Q: What linear thermal expansion coefficient has been measured for Cd (in the basal plane, 93 to 133 K)?
A: 11.7 10⁻⁶/K.

Task: give the experimental result for Fe3O4 (Fd-3m, inverse spinel, 573 K).
Answer: linear thermal expansion coefficient 13.97 10⁻⁶/K